{"formula": "SiO2 (tridymite, 298 K)", "source": "lab-measured", "standard entropy [J/(mol K)]": 43.5}
{"formula": "CaSiO3 (P-1, α (cyclowollastonite), 298.15 K)", "source": "lab-measured", "standard entropy [J/(mol K)]": 87.4}